Laboratory data

PbSb2S4 (at 589 nm, zinkenite, in air; composition reported between PbSb2S4 and Pb6Sb14S27, in the basal plane) by measurement -> reflectance 36.76 %
TlCl (at 33000 nm, residual-ray band) by measurement -> reflectance 10.5 %
Al (at 589 nm, largest of several measurements, 300 K) by measurement -> reflectance 91 %
HgS (at 400 nm, cinnabar, R2, higher of two polarisations) by measurement -> reflectance 37.8 %